Experiment gives Al (for Mg) an activation energy of diffusion of 27.4 kcal/mol. Experiment gives Ni (chemical diffusion, 0-0.7 at% Al, for Al, 1373 to 1553 K) an activation energy of diffusion of 64 kcal/mol. Experiments find that Cu (for Sn, 1073 K) has an activation energy of diffusion of 45 kcal/mol. Experiments find that Pu0.967Ga0.033 (polycrystal, δ, for Pu, 613 to 781 K) has an activation energy of diffusion of 36.3 kcal/mol. Experiments find that Pb2SiO4 (for Pb) has an activation energy of diffusion of 47 kcal/mol. Experiment gives Ag0.9911Sb0.0089 (for Ag, 823 to 1173 K) an activation energy of diffusion of 42.6 kcal/mol. Experiment gives Mo (Im-3m, bcc, high-temperature term of two-exponential fit, for Mo) an activation energy of diffusion of 130.6 kcal/mol. Experiment gives Co (for Co) an activation energy of diffusion of 64 kcal/mol. Experiment gives Fe0.951Mn0.049 (polycrystal, for Fe, 1263 to 1573 K) an activation energy of diffusion of 60.9 kcal/mol. Experiments find that Zr (polycrystal, β, for Cr, 1173 to 1473 K) has an activation energy of diffusion of 32 kcal/mol. Experiments find that UO2 (polycrystal, for Am, 1473 to 1773 K) has an activation energy of diffusion of 92 kcal/mol. Experiment gives Mo (polycrystal, for Mo, 2143 to 2353 K) an activation energy of diffusion of 100.8 kcal/mol.